Experiment gives Fe73Ga27 (polycrystal, saturated above 1500 Oe, minor precipitates present) a saturation magnetostriction of 76 10⁻⁶.
Experiment gives Yb3Fe5O12 (Ia-3d, garnet, along [111], 78 K) a saturation magnetostriction of -14.4 10⁻⁶.
Experiment gives Ni3Fe (polycrystal, atomically ordered, 298 K) a saturation magnetostriction of 10 10⁻⁶.
Experiment gives Fe78Nb5B17 (amorphous, melt-spun metallic glass, 298 K) a saturation magnetostriction of 12 10⁻⁶.
Experiment gives Fe3O4 (Fd-3m, inverse spinel, along [110], 298 K) a saturation magnetostriction of 60 10⁻⁶.
Experiments find that Fe84.6Al15.4 (along [111]) has a saturation magnetostriction of -2 10⁻⁶.
Experiment gives Ti0.18Fe2.82O4 (spinel, along [111], 290 K) a saturation magnetostriction of 109 10⁻⁶.
Experiment gives MnFe2O4 (spinel, depends on degree of inversion) a saturation magnetostriction of -5 10⁻⁶.
Experiments find that Mn0.7Mg0.44Fe1.86O4 (along [100], 298 K) has a saturation magnetostriction of -35.6 10⁻⁶.
Experiments find that Ni (polycrystal, 99.9% Ni, annealed) has a saturation magnetostriction of -33 10⁻⁶.
Experiments find that Ni80Pd20 (polycrystal, 290 K) has a saturation magnetostriction of -39 10⁻⁶.
Experiment gives Lu3Fe5O12 (Ia-3d, garnet, along [111], 298 K) a saturation magnetostriction of -2.4 10⁻⁶.